Bandgap
- dichromium nitride (Cr2N): 0 eV
- CuCrSnSe4: 0.5 eV